As measured, GaAs (typical value, depends on purity, 298 K) is found to have a hole mobility of 400 cm²/(V s).

Sb2Te3 (in the basal plane, 300 K) was studied experimentally, and its hole mobility equals 270 cm²/(V s).

SnTe (rock salt, 300 K) was studied experimentally, and its hole mobility equals 840 cm²/(V s).

As measured, Ge (typical values, 300 K) is found to have a hole mobility of 1700 cm²/(V s).

Se (amorphous, trap-limited drift mobility, drift, 293 K) was studied experimentally, and its hole mobility equals 0.14 cm²/(V s).

As measured, CuInSe2 (1.5e+14 carriers per cm³, p-type, Cu:In:Se = 22.6:26.6:50.8) is found to have a hole mobility of 10 cm²/(V s).

GaSb (polycrystal, 1.9e+17 carriers per cm³, p-type, undoped, 300 K) was studied experimentally, and its hole mobility equals 559.15 cm²/(V s).

As measured, Cu1.93S (7e+20 carriers per cm³, Hall, 298 K) is found to have a hole mobility of 5 cm²/(V s).

As measured, ZnSe (F-43m, sphalerite, 298 K) is found to have a hole mobility of 28 cm²/(V s).

GaAs (film, 1.2e+18 carriers per cm³, p-type, Mn-doped, MBE layer, highest reported, Hall, 300 K) was studied experimentally, and its hole mobility equals 180 cm²/(V s).

As measured, Ge (pure, lattice-scattering limited, approximate value, 300 K) is found to have a hole mobility of 1800 cm²/(V s).

As measured, CdTe (F-43m, zincblende, 300 K) is found to have a hole mobility of 90 cm²/(V s).

PbS (fcc, 300 K) was studied experimentally, and its hole mobility equals 600 cm²/(V s).

As measured, Bi2Te3 (R-3m, trigonal) is found to have a hole mobility of 600 cm²/(V s).

InSb (298 K) was studied experimentally, and its hole mobility equals 1400 cm²/(V s).

SiC (P63mc, 4H, low doping, 298 K) was studied experimentally, and its hole mobility equals 120 cm²/(V s).

As measured, Ge (maximum mobility) is found to have a hole mobility of 1900 cm²/(V s).

InSb (I, zone-refined, 77 K) was studied experimentally, and its hole mobility equals 7000 cm²/(V s).

Ge2Sb2Te5 (film, 1e+20 carriers per cm³, fcc, approximate, 300 K) was studied experimentally, and its hole mobility equals 1 cm²/(V s).

As measured, PbTe (altaite) is found to have a hole mobility of 840 cm²/(V s).

As measured, InAs is found to have a hole mobility of 280 cm²/(V s).

As measured, GaN (film, 3.6e+16 carriers per cm³, p-type, uniformly Mg-doped, on silicon) is found to have a hole mobility of 4 cm²/(V s).

As measured, Sb2Te3 (film, 1.4e+20 carriers per cm³, p-type, in film plane, nanocrystalline sputtered, Hall, 316 K) is found to have a hole mobility of 27 cm²/(V s).

As measured, GaAs (298 K) is found to have a hole mobility of 450 cm²/(V s).